Experimental results

In the laboratory, K0.5Na0.5NbO3 (undoped, magnitude only) shows a piezoelectric coefficient d31 of 31 pC/N.
According to lab measurements, (Pb0.94Sr0.06)(Ti0.47Zr0.53)O3 (ceramic, poled ceramic) has a piezoelectric coefficient d31 of -123 pC/N.
According to lab measurements, PbNb2O6 (ceramic, 298 K) has a piezoelectric coefficient d31 of -9 pC/N.
According to lab measurements, BaTiO3 (P4mm, tetragonal, [111]-poled engineered domains, 50 um domain size, along [111]) has a piezoelectric coefficient d31 of -98 pC/N.
According to lab measurements, BaTiO3 (P4mm, tetragonal, [111]-poled engineered domains, 13.3 um domain size, along [111]) has a piezoelectric coefficient d31 of -135 pC/N.
In the laboratory, BaTiO3 (ceramic, poled, typical value) shows a piezoelectric coefficient d31 of -80 pC/N.
In the laboratory, AlN (hexagonal (6mm)) shows a piezoelectric coefficient d31 of -2 pC/N.
In the laboratory, BaTiO3 (ceramic, poled) shows a piezoelectric coefficient d31 of -80 pC/N.
According to lab measurements, BaTiO3 (ceramic, poled ceramic) has a piezoelectric coefficient d31 of -67 pC/N.
In the laboratory, NaNO2 (sign convention uncertain) shows a piezoelectric coefficient d31 of -1.2 pC/N.
According to lab measurements, BaTiO3 (ceramic, poled at 123 C and cooled in field, 298 K) has a piezoelectric coefficient d31 of -47 pC/N.
According to lab measurements, Li2B4O7 (298 K) has a piezoelectric coefficient d31 of -2.6 pC/N.
According to lab measurements, ZnO has a piezoelectric coefficient d31 of -5.4 pC/N.
In the laboratory, Na0.8Cd0.1NbO3 (ceramic, poled ceramic) shows a piezoelectric coefficient d31 of -80 pC/N.
According to lab measurements, BaTiO3 (tetragonal, single-domain, along c) has a piezoelectric coefficient d31 of -33 pC/N.
According to lab measurements, PbZn0.3033Nb0.6067Ti0.09O3 (tetragonal perovskite, transverse, poled along pseudocubic [111], 403 K) has a piezoelectric coefficient d31 of -352 pC/N.
In the laboratory, Pb0.60Ba0.40Nb2O6 (ceramic, poled ceramic) shows a piezoelectric coefficient d31 of -90 pC/N.
According to lab measurements, AlN (bulk) has a piezoelectric coefficient d31 of -2.8 pC/N.
According to lab measurements, Pb0.965La0.025Ti0.965Mn0.01O2.9525 (ceramic, tetragonal perovskite, poled ceramic, 298 K) has a piezoelectric coefficient d31 of -4.4 pC/N.